Values from experiment

YCu2 (polycrystal, calorimetric) | lab-measured | Debye temperature 236 K
Ba | lab-measured | Debye temperature 115 K
Nb0.6Re0.1Zr0.1Hf0.1Ti0.1 (Im-3m, bcc) | lab-measured | Debye temperature 240 K
Cu (elastic) | lab-measured | Debye temperature 341 K